With a band gap of 2.16 eV, CsInTe2 is a semiconductor.

TeI (α)'s band gap is about 1.32 eV.

For Ag2SnTe3, Eg = 0.08 eV.

What is the band gap of cesium hexaiodotellurate(IV) (Cs2TeI6)? It is around 1.5 eV.